MoN has a band gap of 0 eV. It is a metal.

What is the band gap of Be22Mo? It has none, as it is a metal.